{"formula": "CaSi2 (for Ca-Si)", "source": "measured", "bond length [Å]": 3}
{"formula": "PdF4 (ZrCl4 type, shortest of the inequivalent bonds, for Pd-F)", "source": "measured", "bond length [Å]": 1.9}